Measured properties

Hf | experimental | longitudinal speed of sound 3670 m/s
ZnO (ceramic, conventionally sintered, extrapolated to zero porosity) | experimental | longitudinal speed of sound 5970 m/s
Al2O3 (along a) | experimental | longitudinal speed of sound 11000 m/s
CoSb3 (Im-3, skutterudite, 298 K) | experimental | longitudinal speed of sound 4620 m/s
GeTe | experimental | longitudinal speed of sound 3440 m/s
SiC | experimental | longitudinal speed of sound 13100 m/s
Zn4Si2O7(OH)2(H2O) (hemimorphite, near b-c plane; along = direction cosines, along [-0.009,0.862,0.506], 298 K) | experimental | longitudinal speed of sound 6000 m/s
PbTe (Fm-3m, rock salt, along [100], 300 K) | experimental | longitudinal speed of sound 3590 m/s